Task: give the experimental result for Ta2C (hexagonal L'3 type).
Answer: superconducting temperature 3.26 K

Task: give the experimental result for YOsB2 (LuRuB2 type, oP16).
Answer: superconducting temperature 2.22 K

Q: What superconducting temperature has been measured for V3Si (Pm-3n, Cr3Si type, almost exactly stoichiometric)?
A: 17 K.

Task: give the experimental result for Nb3S4 (Nb3Te4 type).
Answer: superconducting temperature 4 K

Task: give the experimental result for Hg (solid, isotopically enriched, average mass 199.5).
Answer: superconducting temperature 4.185 K

Q: What superconducting temperature has been measured for Cu2Mo6S8 (Chevrel phase)?
A: 10 K.

Q: What superconducting temperature has been measured for PbMo6S8?
A: 14.5 K.

Task: give the experimental result for Y0.5Eu0.5SrBaCu3O6.94 (polycrystal, orthorhombic perovskite, oxygen-annealed only).
Answer: superconducting temperature 82.1 K

Task: give the experimental result for MoRu.
Answer: superconducting temperature 10.6 K

Q: What superconducting temperature has been measured for SmBa2Cu3O7 (orthorhombic YBa2Cu3O7 type, resistive midpoint, oxygen content 7-y)?
A: 93.5 K.

Task: give the experimental result for In0.95Pb0.05.
Answer: superconducting temperature 3.7 K

Task: give the experimental result for V3Re7.
Answer: superconducting temperature 9 K

Task: give the experimental result for Ir4Lu5Si10 (Sc5Co4Si10 type).
Answer: superconducting temperature 3.9 K

Task: give the experimental result for Nb0.511Zr0.451Mo0.038 (Im-3m, polycrystal, bcc β solid solution, quenched).
Answer: superconducting temperature 9.9 K

Task: give the experimental result for SmLa0.85Sr0.15CuO4 (P4/nmm, T* structure, oxygen-deficient).
Answer: superconducting temperature 33 K

Q: What superconducting temperature has been measured for Nd1.84Ce0.16CuO3.98?
A: 22.3 K.

Q: What superconducting temperature has been measured for Ba2Mo15Se19 (rhombohedral In2Mo15Se19 type)?
A: 2.75 K.

Q: What superconducting temperature has been measured for YBa1.8Sr0.2Cu3O7?
A: 87 K.

Task: give the experimental result for Al (film, 75 nm thick).
Answer: superconducting temperature 1.245 K

Q: What superconducting temperature has been measured for PbMo6S8 (Chevrel)?
A: 15.6 K.

Q: What superconducting temperature has been measured for NbN (Fm-3m, film, δ, epitaxial films thicker than 30 nm on MgO layer, approximate)?
A: 16 K.

Task: give the experimental result for Ce0.95Nd0.05CoIn5.
Answer: superconducting temperature 1.77 K

Task: give the experimental result for Hg (solid).
Answer: superconducting temperature 4.173 K

Q: What superconducting temperature has been measured for TaNb2HfZrTi (Im-3m, bcc)?
A: 7.8 K.